Experimental results

Q: What unit cell has been measured for Ba(Fe0.5Mo0.5)O2.75 (Fm-3m, (NH4)3FeF6 structure (ordered perovskite))?
A: a = 8.08 Å.

Task: give the experimental result for MgSO4(H2O) (kieserite).
Answer: unit cell a = 6.9 Å, c = 7.54 Å

Task: give the experimental result for H2O (ice, tridymite type (C10), 273 K).
Answer: unit cell a = 4.51 Å, c = 7.35 Å

Q: What unit cell has been measured for NaK2BP2 (monoclinic)?
A: a = 12.56 Å, b = 5 Å, c = 12.09 Å.

Q: What unit cell has been measured for Mn2O3 (Ia-3, Mn2O3 type)?
A: a = 9.41 Å.

Task: give the experimental result for Cu2FeGeS4 (tetragonal).
Answer: unit cell c = 10.52 Å

Q: What unit cell has been measured for CsGaSiO4 (powder, ABW type, Pc21n setting)?
A: a = 9.33 Å, b = 5.43 Å, c = 9.24 Å.

Task: give the experimental result for TiO2 (TiO2(B)).
Answer: unit cell a = 12.16 Å, b = 3.73 Å, c = 6.51 Å

Q: What unit cell has been measured for PH3 (cubic, molecular centres on fcc lattice)?
A: a = 6.31 Å.

Task: give the experimental result for SeF6 (cubic, 193 K).
Answer: unit cell a = 5.99 Å

Task: give the experimental result for AgLa3SiS7 (hexagonal).
Answer: unit cell c = 5.79 Å

Task: give the experimental result for Np (γ, bcc, 873 K).
Answer: unit cell a = 3.52 Å

Q: What unit cell has been measured for Ga2S3 (P63mc, β, wurtzite type, disordered)?
A: c = 6.02 Å.

Task: give the experimental result for K3Yb(SO4)3 (structure type 3, monoclinic, unique axis c, Bb setting).
Answer: unit cell a = 10.39 Å, b = 9 Å, c = 14.66 Å

Q: What unit cell has been measured for SmPt0.5Ga3.5 (I4/mmm, BaAl4 type)?
A: a = 4.26 Å, c = 9.96 Å.

Task: give the experimental result for Ni(NO3)2(H2O)6 (triclinic).
Answer: unit cell a = 5.79 Å, b = 7.69 Å, c = 11.89 Å